Experimental results

Measurements on NiO (2p3/2, lower-energy of two listed peaks, for Ni) yield a core-level binding energy of 854 eV.
By experiment, one obtains for ZnO (P63mc, powder, wurtzite, Zn 2p3/2, C 1s reference at 284.6 eV, for Zn) a core-level binding energy of 1021.4 eV.
Measurements on LiMn2O4 (2p1/2, for Mn) yield a core-level binding energy of 654 eV.
By experiment, one obtains for Ca (3p3/2, for Ca) a core-level binding energy of 25.4 eV.
Measurements on Ir (4d3/2, for Ir) yield a core-level binding energy of 312 eV.
By experiment, one obtains for Cu3Au (4d5/2, for Au) a core-level binding energy of 334.8 eV.
Measurements on NdBa0.5Sr0.5Co1.8Cu0.2O5.42 (P4/mmm, tetragonal double perovskite, O 1s, lattice oxygen, for O) yield a core-level binding energy of 528.3 eV.
By experiment, one obtains for CrO3 (powder, 1s, C 1s at 285 eV, for O) a core-level binding energy of 530.7 eV.
Measurements on Fe (Fe 2p3/2, for Fe) yield a core-level binding energy of 707 eV.
Measurements on Pt (3d5/2, for Pt) yield a core-level binding energy of 2122 eV.
Measurements on CuIn0.7Ga0.3Se2 (film, In 3d5/2, relative to valence band maximum, Cu-poor surface, for In) yield a core-level binding energy of 444.19 eV.
Measurements on NaAlSi3O8 (albite, 2p, referenced to Si 2p at 102.0 eV, for Al) yield a core-level binding energy of 73.8 eV.
By experiment, one obtains for Ga2O3 (powder, 1s, C 1s at 284.6 eV, for O) a core-level binding energy of 530.6 eV.
By experiment, one obtains for Ir (4f5/2, for Ir) a core-level binding energy of 64 eV.
By experiment, one obtains for Ag (4s, for Ag) a core-level binding energy of 97.4 eV.
Measurements on Cu3BiS3 (4f7/2, after surface cleaning, for Bi) yield a core-level binding energy of 158.19 eV.
By experiment, one obtains for SnO2 (P42/mnm, film, rutile, 3d5/2, film from annealed nanoparticle colloid, for Sn) a core-level binding energy of 486.8 eV.
By experiment, one obtains for Sn (Sn 3d5/2, for Sn) a core-level binding energy of 484.8 eV.
Measurements on Al (film, 2s, metallic Al in AlOxNy film, for Al) yield a core-level binding energy of 117.8 eV.
Measurements on FeS2 (Pa-3, powder, pyrite, lower-energy S component, line not stated; surface oxidised in Na2CO3 solution, for S) yield a core-level binding energy of 162.18 eV.
Measurements on C3N4 (graphitic, C 1s, sp2 carbon in N=C-N, for C) yield a core-level binding energy of 288.08 eV.
Measurements on CuP2 (2p3/2, for P) yield a core-level binding energy of 129.7 eV.
Measurements on Rb4Th(NCS)8(H2O)2 (1s, for N) yield a core-level binding energy of 398.5 eV.
By experiment, one obtains for (NH4)2SnCl6 (Sn 4d, referenced to Au 4f5/2 at 87.0 eV, for Sn) a core-level binding energy of 26.1 eV.